Reported measurements

| formula | Pockels coefficient [pm/V], lab-measured |
|---|---|
| LiNbO3 (at 633 nm, r22, clamped, absolute value, congruent, 1 mol% ZrO2, 298 K) | 3.5 |
| LiTaO3 (at 630 nm, r33) | 35.8 |
| ZnSe (at 546 nm, cubic (-43m), r41, unclamped) | 2 |
| Sr0.75Ba0.25Nb2O6 (r33) | 1400 |
| CdTe (at 10600 nm, r41, unclamped) | 6.8 |
| Sr0.75Ba0.25Nb2O6 (at 630 nm, effective coefficient r_c) | 1090 |
| Ag3AsS3 (at 633 nm, proustite, r33, unclamped) | 0.22 |
| LiTaO3 (r42) | 20 |